Measured properties

formula, source, melting point [°C]
Al6Si2O13, measured, 1910
"USi (Pnma, B27, incongruent)", measured, 1580
Hg(ReO4)2, measured, 431
TaC, measured, 3900
ThN, measured, 2820
PCl5, measured, 166
FeAl2O4 (hercynite (spinel)), measured, 1740
Mn11Si19 (incongruent), measured, 1155
Sn3SeI4 (tetragonal), measured, 317
S (natural freezing point on slow cooling), measured, 114.5
K2ZrF6 (incongruent), measured, 585
BaCl2 (anhydrous), measured, 960
MgTi2O5, measured, 1670
NaNO3, measured, 305
"LiCN (Pnma, orthorhombic)", measured, 160
NH4HCO3 (very rapid heating), measured, 107.5
"Mg2Zn11 (cubic, Mg2Cu6Al5 type, incongruent, peritectic)", measured, 380.5
Ag (in N2), measured, 961.8
LiRbCl2, measured, 324
CaZn2, measured, 690
"NiGa (Pm-3m, B2, congruent, maximum lies off equiatomic composition)", measured, 1220
KAlSi3O8 (potassium feldspar), measured, 1170
H2SO5, measured, 45
"Cu2MnSiSe4 (orthorhombic, incongruent)", measured, 888